Values from experiment

H6TeO6 (cubic) by measurement -> density 2.99 g/cm³
V2As by measurement -> density 6.39 g/cm³
Sr(NO3)2 (293 K) by measurement -> density 2.986 g/cm³
LiNbO3 (R3c) by measurement -> density 4.629 g/cm³
CdTe (293 K) by measurement -> density 5.854 g/cm³
Cs2SO4 (288 to 298 K) by measurement -> density 4.24 g/cm³
MnCO3 (hexagonal, 298 K) by measurement -> density 3.7 g/cm³
TlAsS2 (lorandite, specific gravity of mineral) by measurement -> density 5.53 g/cm³
CoS2 (Pa-3, cattierite) by measurement -> density 4.8 g/cm³
Pr (hexagonal) by measurement -> density 6.773 g/cm³
Nd (hexagonal) by measurement -> density 7.003 g/cm³
GeSSe (β, after shock compression) by measurement -> density 3.6 g/cm³
TlClO4 (288 to 298 K) by measurement -> density 4.89 g/cm³
MgSiO3 (bridgmanite) by measurement -> density 4.11 g/cm³
NH4H2PO4 (ADP) by measurement -> density 1.8 g/cm³
NaCrSi2O6 (C2/c, ureyite, calculated from X-ray cell) by measurement -> density 3.603 g/cm³
Ag2S (β, cubic) by measurement -> density 7.08 g/cm³
YbIn2S4 (hexagonal) by measurement -> density 5.46 g/cm³
B4C by measurement -> density 2.515 g/cm³
VO (298 K) by measurement -> density 5.55 g/cm³
Fe3O4 (Fd-3m, inverse spinel, 298 K) by measurement -> density 5.238 g/cm³
C (graphite 2H) by measurement -> density 2.255 g/cm³
W (full theoretical density) by measurement -> density 19.3 g/cm³
TaB2 by measurement -> density 12.54 g/cm³
Ca2Al2SiO7 (298 K) by measurement -> density 3.039 g/cm³
Cu2GeSe3 (monoclinic, calculated from X-ray cell) by measurement -> density 5.622 g/cm³
Sm3Ge1.48Se7 (hexagonal, calculated from X-ray cell) by measurement -> density 6.483 g/cm³
NbO (B1 with vacancy ordering) by measurement -> density 7.3 g/cm³
Y2(SO4)3(H2O)8 (monoclinic) by measurement -> density 2.558 g/cm³
Bi12GeO20 by measurement -> density 9.239 g/cm³
AgNbO3 (theoretical (X-ray) density) by measurement -> density 6.8 g/cm³
LuAlO3 (Ce-doped) by measurement -> density 8.34 g/cm³